Reported measurements

Fe77Co9B8C6 (amorphous) | experimental | saturation magnetisation 1.8 T
Fe (approximate value) | experimental | saturation magnetisation 2.2 T
CoFe2O4 (spinel, 298 K) | experimental | saturation magnetisation 0.53 T
NiFe2O4 (Fd-3m, spinel, spontaneous induction) | experimental | saturation magnetisation 0.33 T